- Cu3Mo6S8 (rhombohedral Chevrel phase): density (experimental) 6.05 g/cm³